Ag2Po (orthorhombic) | measured | unit cell a = 7.385 Å, b = 5.565 Å, c = 7.813 Å
GeBi2Te4 (trigonal) | measured | unit cell a = 4.323 Å